Measured properties

composition	refractive index (experimental)
LiNb0.08Ta0.92O3 (at 589.3 nm, in the basal plane, 293 K)	2.2